compound	density (lab-measured) [g/cm³]
WO2	11